Experimental results

Task: give the experimental result for CdS (P63mc, wurtzite, direct (Γ, A valence band), extrapolated to 0 K, 0 K).
Answer: band gap 2.6 eV

Task: give the experimental result for Si (0 K).
Answer: band gap 1.2 eV

Task: give the experimental result for AlAs (extrapolated to 0 K, 0 K).
Answer: band gap 2.2 eV

Task: give the experimental result for B4C (boron carbide, exact stoichiometry not stated; later revised value).
Answer: band gap 2.1 eV